Values from experiment

formula, source, defect level below the conduction band [eV]
"Si (interstitial donor, for Li)", measured, 0.03